Experimental results

Experiment gives MgAl2O4 (Fd-3m, ceramic, spinel) a Knoop hardness of 1300 kgf/mm².